Laboratory data

In the laboratory, Ho (298 K) shows a resistivity of 83 μΩ cm.
According to lab measurements, SrRuO3 (film, conductivity, real part at GHz frequencies, polycrystalline film on MgO, 300 K) has a resistivity of 435 μΩ cm.
In the laboratory, Zn (500 K) shows a resistivity of 11 μΩ cm.
According to lab measurements, Cu0.938Pd0.062 (300 K) has a resistivity of 7.1 μΩ cm.
In the laboratory, Mg (298 K) shows a resistivity of 4.5 μΩ cm.
According to lab measurements, Cu0.480Ni0.520 (alloy, composition converted from wt%, 300 K) has a resistivity of 50 μΩ cm.
In the laboratory, Cu (oxygen-free high-conductivity) shows a resistivity of 1.7 μΩ cm.
In the laboratory, WSi2 (tetragonal) shows a resistivity of 33 μΩ cm.
In the laboratory, Ni0.76Al0.24 (Pm-3m, L1_2, smoothed values, 800 K) shows a resistivity of 77 μΩ cm.
According to lab measurements, Ni (873 K) has a resistivity of 37 μΩ cm.
In the laboratory, Mo3Si (cubic) shows a resistivity of 45 μΩ cm.
In the laboratory, Cu (99.995% pure, 78 K) shows a resistivity of 0.24 μΩ cm.
According to lab measurements, Be (273.2 K) has a resistivity of 3 μΩ cm.
In the laboratory, Ni (residual resistivity subtracted, 80 K) shows a resistivity of 0.55 μΩ cm.
According to lab measurements, Pt0.779Rh0.221 (thermocouple alloy, 13 wt% Rh) has a resistivity of 19 μΩ cm.
In the laboratory, La(Fe0.91Al0.09)13 (298 K) shows a resistivity of 157 μΩ cm.